Experimental results

compound	unit cell (lab-measured)
NaCrSi2O6 (cosmochlor (clinopyroxene))	a = 9.58 Å, b = 8.72 Å, c = 5.27 Å
Co9S8 (Fm-3m)	a = 9.93 Å
NH4Pb2Br5 (I4/mcm)	a = 8.43 Å, c = 14.47 Å
HfMo2O8 (monoclinic high-pressure polymorph, metastable, quenched from 2.15 GPa and 560 C)	a = 11.41 Å, b = 7.91 Å, c = 7.44 Å
MnCO3 (R-3c, rhodochrosite)	a = 4.74 Å, c = 15.54 Å
Ni3Sn4 (Ni3Sn4 type)	a = 12.2 Å
Ca(Cd0.5Re0.5)O3 (perovskite type, orthorhombic)	a = 5.64 Å, b = 7.99 Å, c = 5.77 Å
Nb2.98Ge (Pm-3n, film, A-15)	a = 5.14 Å
NaNO3 (R-3m, high-temperature disordered, just above the 275 C transition)	a = 5.09 Å
Co (P63/mmc, hcp, 298 K)	a = 2.51 Å, c = 4.07 Å
Cu2FeSn3S8 (rhodostannite, tetragonal)	a = 7.3 Å
RuSi (P213, FeSi type (B20))	a = 4.73 Å
Hg3Tl4As8Sb2S20 (vrbaite)	b = 23.32 Å
Au0.933In0.067 (powder, quenched solid solution, annealed powder, 293 K)	a = 4.1 Å
Pt2Br6(NH3)4	a = 7.76 Å, b = 8.23 Å, c = 5.55 Å
AlN (zincblende)	a = 4.38 Å